MgGeP₂ is known to have a band gap of 2.0 eV. B₆P possesses a band gap of 3.3 eV.